Laboratory data

Task: give the experimental result for Mo (polycrystal).
Answer: longitudinal speed of sound 6.44 km/s

Q: What longitudinal speed of sound has been measured for Bi12GeO20 (I23, sillenite, along [111])?
A: 3.33 km/s.

Q: What longitudinal speed of sound has been measured for TlCl (298 K)?
A: 2.26 km/s.

Task: give the experimental result for KBr0.22I0.78 (Fm-3m, rock salt, Hill average of single-crystal constants, 300 K).
Answer: longitudinal speed of sound 2.599 km/s

Q: What longitudinal speed of sound has been measured for KC36 (stage 3, along c, 298 K)?
A: 4.19 km/s.

Q: What longitudinal speed of sound has been measured for Ag (isotropic)?
A: 3.6 km/s.

Task: give the experimental result for Na0.76Ca0.24Al1.24Si2.76O8 (plagioclase, along [100]).
Answer: longitudinal speed of sound 5.62 km/s

Task: give the experimental result for SiO2 (ceramic, density 2.63 g/cm3).
Answer: longitudinal speed of sound 5.9 km/s

Q: What longitudinal speed of sound has been measured for MgSiO3 (Pnma, perovskite, 298 K)?
A: 11.04 km/s.

Task: give the experimental result for MgO (Fm-3m, periclase, isotropic aggregate (VRH), 298 K).
Answer: longitudinal speed of sound 9.7 km/s

Q: What longitudinal speed of sound has been measured for Ni (along [100], 293 K)?
A: 5.26 km/s.

Task: give the experimental result for Na0.47Ca0.53Al1.53Si2.47O8 (plagioclase, along [101]).
Answer: longitudinal speed of sound 7.25 km/s

Task: give the experimental result for NaCl (Fm-3m, rock salt, Hill average of measured single-crystal constants, 300 K).
Answer: longitudinal speed of sound 4.547 km/s

Task: give the experimental result for Na0.42Ca0.58Al1.58Si2.42O8 (plagioclase, along [100]).
Answer: longitudinal speed of sound 6.1 km/s

Task: give the experimental result for SiO2 (quartz, isotropic medium value, 298 K).
Answer: longitudinal speed of sound 6.16 km/s

Q: What longitudinal speed of sound has been measured for HIO3 (α, along [001])?
A: 2.44 km/s.

Task: give the experimental result for Sm (293 K).
Answer: longitudinal speed of sound 2.875 km/s

Q: What longitudinal speed of sound has been measured for TiO2 (along [001])?
A: 10.3 km/s.

Q: What longitudinal speed of sound has been measured for RbMnF3 (Pm-3m, cubic perovskite, isotropic Hill average of measured single-crystal elastic constants, 300 K)?
A: 5.115 km/s.

Q: What longitudinal speed of sound has been measured for Ta (Im-3m, bcc, zero-pressure term of linear pressure relation)?
A: 4.146 km/s.

Q: What longitudinal speed of sound has been measured for B4C (ceramic, hot-pressed, 97% purity, about 99% dense, unstressed, 298 K)?
A: 14.09 km/s.

Q: What longitudinal speed of sound has been measured for TlSr2Ca0.5Pr0.5Cu2O7 (ceramic, 1212, corrected for porosity, 10 MHz, minor 1201 phase present, 80 K)?
A: 3.49 km/s.

Task: give the experimental result for Cu (isotropic material).
Answer: longitudinal speed of sound 4.7 km/s

Task: give the experimental result for MgSiO3 (akimotoite).
Answer: longitudinal speed of sound 10.1 km/s

Task: give the experimental result for MgSiO3 (pyroxene (enstatite)).
Answer: longitudinal speed of sound 8.08 km/s

Q: What longitudinal speed of sound has been measured for InP (F-43m, zincblende, derived from measured stiffnesses and density, along [100], 300 K)?
A: 4.62 km/s.

Task: give the experimental result for Fe2.31Mg0.36Ca0.24Mn0.12Al2Si3O12 (Ia-3d, polycrystal, garnet, Hill average from single-crystal data).
Answer: longitudinal speed of sound 8.04 km/s

Q: What longitudinal speed of sound has been measured for YBa2Cu3O7 (ceramic, sinter-forged, in the basal plane, 298 K)?
A: 4.4 km/s.

Q: What longitudinal speed of sound has been measured for Fe0.704Cr0.202Ni0.094 (fcc, along [110])?
A: 6.121 km/s.

Q: What longitudinal speed of sound has been measured for Al2SiO5 (Pnnm, andalusite, Reuss average of single-crystal stiffnesses)?
A: 9.573 km/s.

Q: What longitudinal speed of sound has been measured for Pb5Ge3O11?
A: 3.01 km/s.

Q: What longitudinal speed of sound has been measured for Mn3Al2Si3O12 (Ia-3d, spessartine garnet, along theta=55 deg, phi=45 deg)?
A: 8.54 km/s.